Laboratory data

SiO2 (amorphous, fused quartz, 1573 K) by measurement -> thermal conductivity 1.92 W/(m K)
Si3N4 (ceramic, with 1% MgO, 773 K) by measurement -> thermal conductivity 21 W/(m K)
Mg (173 K) by measurement -> thermal conductivity 180 W/(m K)
Nd0.273Y2.727Al5O12 (ceramic, 9.1 at.% Nd-doped YAG) by measurement -> thermal conductivity 9 W/(m K)
V (700 K) by measurement -> thermal conductivity 34.1 W/(m K)
B4C (293 K) by measurement -> thermal conductivity 46 W/(m K)
Pt (90 K) by measurement -> thermal conductivity 76.1 W/(m K)
Ca2.75Gd0.25Co4O9 (polycrystal, 973 K) by measurement -> thermal conductivity 2.1 W/(m K)
Pt (very pure, 293 K) by measurement -> thermal conductivity 71.1 W/(m K)
AlN (ceramic, substrate grade D) by measurement -> thermal conductivity 200 W/(m K)
Ba8Al16Si30 (type I clathrate, total, approximate, nominal composition, 298 K) by measurement -> thermal conductivity 2 W/(m K)
SiO2 (amorphous, fused silica, 99.99% pure, 296 K) by measurement -> thermal conductivity 1.4 W/(m K)
Ni (300 K) by measurement -> thermal conductivity 91 W/(m K)
Si (film, single-crystal SOI layer, 3 um thick, undoped, 300 K) by measurement -> thermal conductivity 133 W/(m K)
Ge (solid at the melting point, 1211 K) by measurement -> thermal conductivity 15 W/(m K)
H2O (ice, 243 K) by measurement -> thermal conductivity 2.55 W/(m K)
Pb (commercially pure, 113 K) by measurement -> thermal conductivity 38.5 W/(m K)
PbSe (lattice part, approximate) by measurement -> thermal conductivity 1.7 W/(m K)
KBr (sample pressed at 8000 atm, 83 K) by measurement -> thermal conductivity 9.2 W/(m K)
H2O (ice) by measurement -> thermal conductivity 2.38 W/(m K)
Cr (293 K) by measurement -> thermal conductivity 88.6 W/(m K)
KBr (polycrystal, pressed at 8,000 atm, 83 K) by measurement -> thermal conductivity 9.2 W/(m K)
MgO (ceramic, dense, 373 K) by measurement -> thermal conductivity 37.68 W/(m K)
Ta4AlC3 (lattice part, Wiedemann-Franz electronic part subtracted, 298 K) by measurement -> thermal conductivity 19 W/(m K)